Reported measurements

## La1.8Sr0.2CuO4 (powder, tetragonal)
Measured results
unit cell: a = 3.77 Å, c = 13.24 Å

## Ge (Fd-3m, diamond, 298 K)
Measured results
unit cell: a = 5.66 Å